Reported measurements

| composition | Poisson's ratio, experimental |
|---|---|
| Sm2O3 (ceramic, extrapolated to zero porosity, 298 K) | 0.34 |
| In (face-centered tetragonal, 293 K) | 0.45 |
| Gd3Ga5O12 (Nd-doped) | 0.28 |
| Si | 0.28 |
| Zn | 0.23 |
| Cu0.7Zn0.3 (yellow brass) | 0.38 |
| WC | 0.19 |
| Mn2SiO4 (isotropic aggregate average, 700 K) | 0.32 |
| Pd81Si19 (amorphous) | 0.41 |
| Cu (polycrystal, 300 K) | 0.35 |
| SiC (ceramic, hot-pressed armor-grade) | 0.17 |
| CuZn (adiabatic, Hill average of single-crystal elastic constants, 298 K) | 0.36 |
| Ge | 0.2 |
| SiC | 0.18 |
| NaCl (halite) | 0.25 |
| W | 0.28 |
| Al (polycrystal, rolled) | 0.35 |
| Cu | 0.3 |
| Fe3Al2(SiO4)3 (Ia-3d, almandine garnet) | 0.27 |
| Cu2O (Cu2O type, Hill average from single-crystal elastic constants) | 0.46 |
| Ag (300 K) | 0.37 |
| Si3N4 (ceramic, reaction-bonded then HIPed, 99-100% dense) | 0.23 |
| Si3N4 (ceramic, hot-pressed, porosity below 0.1%) | 0.22 |
| Ce | 0.23 |
| BaTiO3 (poled, hydrothermally synthesized) | 0.38 |
| Co78Si9B13 (amorphous, metallic glass) | 0.29 |
| CaMgSi2O6 (C2/c, diopside) | 0.26 |
| Si (film, polycrystalline film) | 0.25 |
| Nd (P63/mmc, dhcp, 300 K) | 0.28 |
| MnO (polycrystal, 298 K) | 0.31 |
| CaMgSi2O6 (diopside, isotropic Voigt-Reuss-Hill average from single-crystal elastic constants) | 0.26 |
| Ta (polycrystal, commercially pure, 298 K) | 0.35 |